[experimental] Sr3PrFe1.5Co1.5O10 (I4/mmm, Ruddlesden-Popper n = 3): unit cell = a = 3.826 Å, c = 27.771 Å
[experimental] Fe3Mo3C (Fd-3m, E9_3): unit cell = a = 11.1 Å
[experimental] Cs2SnS14 (monoclinic): unit cell = a = 6.964 Å, b = 18.66 Å, c = 14.8 Å
[experimental] HfCl: unit cell = a = 3.37 Å
[experimental] Sb2TeSe2 (R-3m, tetradymite type): unit cell = a = 4.105 Å
[experimental] MnCO3 (R-3c, rhodochrosite): unit cell = a = 4.78 Å, c = 15.67 Å
[experimental] NaAl(PO4)F (lacroixite, monoclinic): unit cell = a = 6.414 Å
[experimental] C2.70FH0.22 (powder, first-stage, hexagonal, average interlayer distance, layers not in registry): unit cell = c = 5.71 Å
[experimental] B4C (hexagonal): unit cell = a = 5.6 Å, c = 12.12 Å
[experimental] Al2U (Fd-3m, C15 Cu2Mg type): unit cell = a = 7.744 Å
[experimental] NaFeO2 (R-3m, F5_1 type): unit cell = a = 3.03 Å, c = 15.96 Å
[experimental] AuF3 (P6122, AuF3 type, hexagonal): unit cell = a = 5.149 Å, c = 16.26 Å
[experimental] USi2 (P6/mmm, AlB2 type): unit cell = a = 4.028 Å, c = 3.852 Å
[experimental] Ca9In(PO4)7 (trigonal, low-temperature modification): unit cell = a = 10.401 Å
[experimental] LuBO3 (R-3c, calcite type): unit cell = a = 4.913 Å, c = 16.214 Å
[experimental] Zn3P2 (P42/nmc, tetragonal, Zn3P2 type (D5_9)): unit cell = a = 8.113 Å, c = 11.47 Å
[experimental] KAl3Si3O10(OH)2 (muscovite 2M1): unit cell = a = 5.203 Å, b = 8.995 Å, c = 20.03 Å
[experimental] Tb3Ni13B2 (P6/mmm, 298 K): unit cell = c = 10.893 Å
[experimental] VC (face-centred cubic, nominal composition, carbon-deficient lattice possible): unit cell = a = 4.152 Å
[experimental] (Cs6Br)2Cs5(Ga15Ge9Se48): unit cell = a = 14.381 Å, c = 27.934 Å
[experimental] NpF6 (orthorhombic): unit cell = a = 9.909 Å, b = 8.997 Å, c = 5.202 Å
[experimental] WO2 (monoclinic): unit cell = a = 5.565 Å, b = 4.892 Å, c = 5.55 Å
[experimental] Sr2Mn2O5F: unit cell = a = 3.83 Å, b = 3.816 Å, c = 8.166 Å
[experimental] Tl0.4LaSrCu1.6O5: unit cell = a = 3.771 Å, c = 8.856 Å